Measured properties

compound	thermal conductivity (measured) [W/(cm K)]
Y3Fe5O12 (specimen cross-section 1.26 mm2, along [210], 4.2 K)	0.05
Mo (293 K)	1.3
Al (99.5% purity, 373.15 K)	2.15
MgAl2O4 (Fd-3m, polycrystal, spinel, slip-cast, porosity 7.65%, 873.2 K)	0.0749
Si (approximate)	1.4
KCl (79 K)	0.37
MgAl2O4 (Fd-3m, spinel, natural ruby spinel R-4z, Cr, Fe, V and Zn impurities, 82.62 K)	1.19
GaAs	0.49
ZnO (ceramic, sintered, density 5.28 g/cm3, 343 K)	0.263
MgAl2O4 (spinel, natural ruby spinel, Cr and Fe impurities, 82.62 K)	1.19
Ca0.034Ba0.966TiO3 (sample density 5.8 g/cm3, 416.2 K)	0.0325
Au0.979Co0.021 (total, commercial thermocouple alloy, 2.1 at% Co, 100 K)	0.23
Ti0.02Mg0.75Fe0.41Al1.85O4 (Fd-3m, spinel, 300 K)	0.058
Ge (at high temperature, not room temperature)	0.17
KCl0.902Br0.098 (15 K)	0.29
Y3Al5O12 (Ia-3d, garnet, doped with 1% Nd, 100 K)	0.58